composition, source, diffusion prefactor D0 [cm²/s]
"Fe85Co15 (polycrystal, for Co, 1233 to 1493 K)", experimental, 1.98
"Si (intrinsic diffusion, average of several experimental sources, for B)", experimental, 2.64
"Si (neutral-defect contribution to intrinsic diffusivity, for B)", experimental, 0.037
"Fe3Al (A2/B2, approximate composition, for In)", experimental, 1.9
"Si (Fd-3m, diamond, for Si)", experimental, 1460
"Zr (Im-3m, β, for C, 1173 to 1533 K)", experimental, 0.0048
"Ge (interstitial diffusion, for Cu, 1023 to 1173 K)", experimental, 0.00019
"Mg (P63/mmc, hcp, for Mg)", experimental, 1.25
"InP (for Cd, 973 to 1173 K)", experimental, 1.1e-07
"ZnSe (for Al, 1073 to 1373 K)", experimental, 0.023
"CdSe (maximum Se2 pressure, for Se, 973 to 1273 K)", experimental, 0.0026
"Al (for H, 753 to 913 K)", experimental, 0.005